Experimental results

compound	resistivity (measured) [μΩ cm]
Ti (293 K)	49
Ni0.700Fe0.300 (nominal composition, converted from wt%)	19.95